Measured properties

OsO2 (P42/mnm, rutile, four equal bonds of MX6 octahedron, for Os-O) by measurement -> bond length 2.006 Å
BN (B12, for B-N) by measurement -> bond length 1.45 Å
NaFeCl4 (for Fe-Cl) by measurement -> bond length 2.19 Å
Ta6Cl15 (bridging Cl, for Ta-Cl) by measurement -> bond length 2.43 Å
MnLa3AlS7 (P63, shortest, to S(3), for Al-S) by measurement -> bond length 2.09 Å
MoCl3 (monoclinic layered polymorph, shortest of three Mo-Cl pairs, for Mo-Cl) by measurement -> bond length 2.4 Å
YMnO3 (P63cm, hexagonal, Mn-O2 bond, one of several inequivalent Mn-O bonds, for Mn-O) by measurement -> bond length 1.891 Å
Ge2Sb2Te5 (Fm-3m, rock salt, shorter of two Ge-Te distances, for Ge-Te) by measurement -> bond length 2.83 Å
Co2SiO4 (gamma, cation-oxygen distance, six-fold site mean, for Co-O) by measurement -> bond length 2.103 Å
FeSb2O4 (P42/mbc, schafarzikite, shorter of two Fe-O distances, for Fe-O) by measurement -> bond length 2.1 Å
Fe0.5Ni0.5Sb2 (Pnnm, marcasite/loellingite type, for Sb-Sb, 298 K) by measurement -> bond length 2.859 Å
Ti2AlC (P63/mmc, H-phase (Cr2AlC type), for Ti-Al) by measurement -> bond length 2.85 Å
Pb (Fm-3m, fcc, for Pb-Pb, 298 K) by measurement -> bond length 3.499 Å
Co2B (I4/mcm, CuAl2 type, for Co-B) by measurement -> bond length 2.147 Å
NaNH4SO4(H2O)2 (P212121, lecontite, phase I, S-O(3), shortest S-O, for S-O, 298 K) by measurement -> bond length 1.452 Å
LiMoO2AsO4 (Pna21, shortest of six Li-O distances, for Li-O) by measurement -> bond length 2.02 Å
Bi4Se3 (R-3m, laitakarite, within bismuth double layer, for Bi-Bi) by measurement -> bond length 3.04 Å
CsMgCl3 (mean metal-anion distance, for Mg-Cl) by measurement -> bond length 2.496 Å
MgF2 (P42/mnm, rutile, mean over the coordination polyhedron, for Mg-F) by measurement -> bond length 1.99 Å
Zn (P63/mmc, hcp, for Zn-Zn, 298 K) by measurement -> bond length 2.664 Å
TiCl3 (γ, for Ti-Cl) by measurement -> bond length 2.5 Å
CaCu3Ti4O12 (Im-3, powder, CaCu3Ti4O12 type, for Cu-O) by measurement -> bond length 1.955 Å
(HgCl)3OCl (P213, cubic, for Hg-O) by measurement -> bond length 2.03 Å
PbF2 (PbCl2 type, mean over 9 neighbours, for Pb-F) by measurement -> bond length 2.65 Å
Mn3(Co(CN)6)2(H2O)13 (Fm-3m, for Mn-N) by measurement -> bond length 2.209 Å
CsErNb6Br18 (mean within Nb6 cluster, for Nb-Nb) by measurement -> bond length 2.954 Å
Li5AlO4 (Pmmn, β, for Al-O) by measurement -> bond length 1.76 Å
K2Pb2Ge2O7 (P-3, for Pb-O) by measurement -> bond length 2.13 Å
Zn(NH3)4Mo(O2)4 (I-4, for Zn-N) by measurement -> bond length 2.05 Å
BaO (Fm-3m, NaCl structure, for Ba-O) by measurement -> bond length 2.76 Å
K (for K-K) by measurement -> bond length 4.54 Å
TiC (Fm-3m, NaCl-type, metal-metal nearest-neighbour distance, not the shorter C-Ti bond, for Ti-Ti) by measurement -> bond length 3.062 Å